Laboratory data

| compound | density [g/cm³], measured |
|---|---|
| SrCa0.5W0.5O3 (perovskite, from unit-cell volume) | 5.963 |
| KFe(SO4)2(H2O)4 (P21/c, goldichite) | 2.43 |
| SrH2 (orthorhombic) | 3.27 |
| Zr (P63/mmc, α, hcp) | 6.525 |